Q: What Curie temperature has been measured for Pt35Mn65 (approximate)?
A: 250 K.

Q: What Curie temperature has been measured for Gd0.9Dy0.1?
A: 276 K.

Task: give the experimental result for Dy0.7Er0.3Al2 (Fd-3m, cubic Laves (MgCu2 type)).
Answer: Curie temperature 45.5 K

Task: give the experimental result for YPrFe17 (rhombohedral).
Answer: Curie temperature 290 K

Q: What Curie temperature has been measured for LiZn0.5Mn1.5O4 (Fd-3m, spinel)?
A: 22 K.

Task: give the experimental result for EuS (8e+19 carriers per cm³, doped n-type).
Answer: Curie temperature 25 K

Task: give the experimental result for DyCo12B6 (R-3m, SrNi12B6 type).
Answer: Curie temperature 165 K

Task: give the experimental result for La0.667Ca0.333MnO3 (bulk).
Answer: Curie temperature 250 K

Q: What Curie temperature has been measured for MnCr2O4 (Fd-3m, spinel, bulk sample)?
A: 45 K.

Task: give the experimental result for Fe3GeTe2 (trilayer, before ionic gating, approximate).
Answer: Curie temperature 100 K

Task: give the experimental result for Ni80Si10B10 (amorphous, approximate, melt-spun ribbon).
Answer: Curie temperature 110 K

Q: What Curie temperature has been measured for Pr0.7Ca0.2Sr0.1MnO3 (powder, paramagnetic insulator to ferromagnetic metal transition)?
A: 170 K.